Laboratory data

## Co (powder, fcc, in Co-W compact annealed at 800 C)
Lab-measured results
unit cell: a = 3.554 Å

## La3Ni (Al3Ni (Fe3C) type, orthorhombic)
Lab-measured results
unit cell: a = 7.22 Å, b = 10.24 Å, c = 6.6 Å

## V2O3 (R-3c, corundum, 298 K)
Lab-measured results
unit cell: a = 4.952 Å, c = 14.005 Å

## Cu31Sn8 (Fm-3m, γ, fcc)
Lab-measured results
unit cell: a = 6.116 Å